Experimental results

As measured, Ge (acceptor, singly charged A-, for Mn) is found to have a defect level above the valence band of 0.16 eV.

As measured, Ga2O3 (C2/m, film, β, acceptor, for N) is found to have a defect level above the valence band of 0.165 eV.

As measured, Ge (substitutional, donor, +/0, apparent activation energy, for Cr) is found to have a defect level above the valence band of 0.015 eV.

As measured, GaP (film, vapour phase epitaxial layer, for Ni) is found to have a defect level above the valence band of 0.92 eV.

Si (for Sn-vacancy pair) was studied experimentally, and its defect level above the valence band equals 0.07 eV.

SiC (R3m, 15R, acceptor, one of several inequivalent sites, for Ga) was studied experimentally, and its defect level above the valence band equals 0.311 eV.

InP (for Hg) was studied experimentally, and its defect level above the valence band equals 0.098 eV.

As measured, Ge (double acceptor, first level, for Zn) is found to have a defect level above the valence band of 0.035 eV.

As measured, GaAs (acceptor, for Ni) is found to have a defect level above the valence band of 0.35 eV.

As measured, SiC (film, 6H, isolated boron acceptor, for B) is found to have a defect level above the valence band of 0.3 eV.

Si (for CrB pair) was studied experimentally, and its defect level above the valence band equals 0.28 eV.

InN (acceptor, Mg on In site, approximate value, for Mg) was studied experimentally, and its defect level above the valence band equals 0.1 eV.

As measured, GaN (acceptor, on N site, for C) is found to have a defect level above the valence band of 0.89 eV.

GaAs (simple acceptor, for Si) was studied experimentally, and its defect level above the valence band equals 0.035 eV.

GaN (donor, 0/+ transition, for C_N-H_i complex) was studied experimentally, and its defect level above the valence band equals 0.15 eV.

GaAs (level HL1, apparent thermal emission activation energy, for Cr) was studied experimentally, and its defect level above the valence band equals 0.886 eV.